Measurements on Ho (hex) yield a unit cell of a = 3.58 Å.
Measurements on La6NiGe2S14 (hexagonal) yield a unit cell of a = 10.298 Å.
Measurements on BiVO4 (pucherite) yield a unit cell of a = 5.328 Å, b = 5.052 Å, c = 12.003 Å.
By experiment, one obtains for Ca2SiO4 (powder, γ) a unit cell of a = 5.06 Å.
Measurements on BaCe2S4 (I-43d, Th3P4 type) yield a unit cell of a = 8.864 Å.
By experiment, one obtains for AgBr (fcc) a unit cell of a = 5.77 Å.
By experiment, one obtains for HgS (α (cinnabar)) a unit cell of a = 4.172 Å.
By experiment, one obtains for Zn (hexagonal) a unit cell of a = 2.7 Å, c = 5 Å.
By experiment, one obtains for CaHg3 (P63/mmc, Mg3Cd type) a unit cell of a = 6.633 Å, c = 5.02 Å.
By experiment, one obtains for Dy (α′ orthorhombic (α′Dy type), 86 K) a unit cell of a = 3.595 Å, b = 6.184 Å, c = 5.678 Å.
Measurements on CrO3 yield a unit cell of a = 5.743 Å, b = 8.557 Å, c = 4.789 Å.
By experiment, one obtains for PdBe5 (MgCu2 type (C15), A sites partly occupied by Be) a unit cell of a = 5.98 Å.
Measurements on ScAlCoO4 (R-3m, (1,1)-type) yield a unit cell of a = 3.247 Å, c = 25.19 Å.
Measurements on CuPbAsS3 (seligmannite) yield a unit cell of b = 8.66 Å.
Measurements on Sc2Pd2O7 (Fd-3m, pyrochlore) yield a unit cell of a = 9.804 Å.
By experiment, one obtains for Ca2SiO3(OH)F(H2O) (bultfonteinite, triclinic cell) a unit cell of a = 10.992 Å, b = 8.185 Å, c = 5.671 Å.
Measurements on Tb0.8Hf0.2Al3 (Pm-3m, AuCu3 type) yield a unit cell of a = 4.196 Å.
By experiment, one obtains for NH4AlF4 (I4/mcm) a unit cell of a = 5.078 Å, c = 12.715 Å.
By experiment, one obtains for Tl0.4Mg0.4Fe1.6F6 (hexagonal tungsten bronze, orthorhombic deformation) a unit cell of a = 7.401 Å, b = 12.797 Å, c = 7.557 Å.
By experiment, one obtains for Na5CrF2(PO4)2 (P3) a unit cell of a = 10.576 Å, c = 6.669 Å.
By experiment, one obtains for Ba2(VO)(PO4)2 a unit cell of a = 9.471 Å, b = 5.443 Å, c = 16.972 Å.
By experiment, one obtains for Lu0.016U0.984Be13 a unit cell of a = 10.254 Å.
By experiment, one obtains for Co4W27O35N35 (powder, cubic, composition from microprobe, N:O taken as 1) a unit cell of a = 4.176 Å.
By experiment, one obtains for LuFe2 (Fd-3m, MgCu2 type) a unit cell of a = 7.217 Å.